Q: What isomer shift has been measured for Eu3O4 (Eu3+ site, above Néel temperature, against Eu2O3, for Eu)?
A: 0.6 mm/s.

Q: What isomer shift has been measured for Na1.8Ca0.1Fe4.6Mg0.3Si8O22(OH)2 (amphibole, relative to Fe; octahedral Fe2+, area fraction 0.19, for Fe, 298 K)?
A: 1.12 mm/s.

Q: What isomer shift has been measured for FeOOH (powder, β, against sodium nitroprusside; annealed at 393 K, for Fe, 298 K)?
A: 0.58 mm/s.

Task: give the experimental result for SbBr3 (powder, relative to SnO2 source, for Sb, 78 K).
Answer: isomer shift -13.9 mm/s

Q: What isomer shift has been measured for RbFeBr3 (relative to iron foil at 296 K, for Fe, 296 K)?
A: 1.04 mm/s.

Q: What isomer shift has been measured for Fe0.4Si0.3Mn0.3 (powder, average over hyperfine field distribution, relative to alpha-Fe at room temperature, for Fe, 77 K)?
A: 0.27 mm/s.

Q: What isomer shift has been measured for CaFe3Si2O8(OH) (ilvaite, Fe2+ at A site, relative to alpha-Fe, for Fe, 295 K)?
A: 0.97 mm/s.

Task: give the experimental result for Ca4Al2Fe2O10 (powder, brownmillerite, relative to Fe foil; octahedral Fe3+, magnetic sextet, for Fe, 298 K).
Answer: isomer shift 0.318 mm/s